Bi3Mn4O12(NO3) (P3, powder, Mn(4)-O(4), for Mn-O) by measurement -> bond length 1.89 Å